{"formula": "LaFe0.5V0.5O3 (GdFeO3 type, Pbnm setting)", "source": "measured", "unit cell": "c = 7.84 Å"}
{"formula": "H2SeO3 (orthorhombic)", "source": "measured", "unit cell": "a = 9.13 Å, b = 5.99 Å, c = 5.09 Å"}
{"formula": "Yb (Fm-3m, fcc, 296 K)", "source": "measured", "unit cell": "a = 5.48 Å"}
{"formula": "Fe2O3 (inverse spinel)", "source": "measured", "unit cell": "a = 8.33 Å"}
{"formula": "(NH4)2CuCl3", "source": "measured", "unit cell": "a = 14.71 Å, b = 22.07 Å, c = 4.08 Å"}
{"formula": "Sr4Ti3O10 (I4/mmm, Ruddlesden-Popper)", "source": "measured", "unit cell": "a = 3.9 Å, c = 28.1 Å"}
{"formula": "K2Pb(SO4)2 (trigonal)", "source": "measured", "unit cell": "a = 5.49 Å"}
{"formula": "Co2CrAl (Fm-3m, L2_1)", "source": "measured", "unit cell": "a = 5.73 Å"}